{"formula": "Zr (α, hcp, 298 K)", "source": "measured", "unit cell": "a = 3.233 Å, c = 5.147 Å"}
{"formula": "SmP5O14 (type I)", "source": "measured", "unit cell": "a = 12.99 Å, b = 8.944 Å, c = 8.757 Å"}
{"formula": "Yb (fcc)", "source": "measured", "unit cell": "a = 5.49 Å"}
{"formula": "CaMgSi2O6 (pyroxene, synthetic)", "source": "measured", "unit cell": "a = 9.748 Å, b = 8.924 Å, c = 5.251 Å"}
{"formula": "HgGa2S4 (chalcopyrite type)", "source": "measured", "unit cell": "a = 5.52 Å"}
{"formula": "Ce2(CO3)3(H2O)4 (calkinsite)", "source": "measured", "unit cell": "a = 9.57 Å, b = 12.65 Å, c = 8.94 Å"}
{"formula": "Pb5Sb3AsS11 (lopatkaite, monoclinic)", "source": "measured", "unit cell": "a = 8.081 Å, b = 23.36 Å, c = 21.488 Å"}
{"formula": "Cu2S (orthorhombic)", "source": "measured", "unit cell": "a = 11.9 Å, b = 27.3 Å, c = 13.5 Å"}
{"formula": "ThPdIn (P-62m, Fe2P type, along a)", "source": "measured", "unit cell": "a = 7.541 Å"}
{"formula": "CaThO3 (perovskite, monoclinic pseudocubic cell, 8 formula units)", "source": "measured", "unit cell": "a = 8.74 Å"}
{"formula": "BaAl2Si6O16(H2O)5 (Ba analog of brewsterite, natural, New York, minor Sr)", "source": "measured", "unit cell": "a = 6.78 Å, b = 17.599 Å, c = 7.733 Å"}
{"formula": "GaAs0.6P0.4 (300 K)", "source": "measured", "unit cell": "a = 5.572 Å"}
{"formula": "HgBa2CuO4", "source": "measured", "unit cell": "a = 3.878 Å, c = 9.507 Å"}
{"formula": "Li5SiAs3 (cubic)", "source": "measured", "unit cell": "a = 6.05 Å"}
{"formula": "CrSi2 (hexagonal)", "source": "measured", "unit cell": "a = 4.42 Å"}
{"formula": "HgSe (F-43m, zincblende, 300 K)", "source": "measured", "unit cell": "a = 6.086 Å"}
{"formula": "Cs6P6O18(H2O)6", "source": "measured", "unit cell": "a = 9.904 Å, b = 9.898 Å, c = 9.013 Å"}
{"formula": "Pd2Al (Ni2Si type)", "source": "measured", "unit cell": "a = 7.776 Å, b = 5.415 Å, c = 4.057 Å"}
{"formula": "Tl0.5Bi0.5Sr2Ca2Cu3O9 (P4/mmm, tetragonal)", "source": "measured", "unit cell": "a = 3.8 Å, c = 15 Å"}
{"formula": "Co2As2O7 (powder, β, thortveitite type, β-form, not the room-temperature α-form)", "source": "measured", "unit cell": "a = 6.632 Å, b = 8.554 Å, c = 4.763 Å"}
{"formula": "CaCO3 (aragonite, recovered after high-pressure laser heating, 298 K)", "source": "measured", "unit cell": "a = 4.962 Å, b = 7.969 Å, c = 5.743 Å"}
{"formula": "CuSO4(H2O)3 (bonattite)", "source": "measured", "unit cell": "a = 5.592 Å, b = 13.029 Å, c = 7.341 Å"}
{"formula": "S (β, monoclinic, 293 K)", "source": "measured", "unit cell": "a = 10.778 Å, b = 10.844 Å, c = 10.924 Å"}
{"formula": "MnFe2(PO4)2(OH)2(H2O) (kryzhanovskite, Pbna setting)", "source": "measured", "unit cell": "a = 9.45 Å, b = 10.013 Å, c = 8.179 Å"}